{"formula": "Zn1.8Ti0.6Zr0.2Fe0.4O4 (α)", "source": "measured", "static permittivity": 34}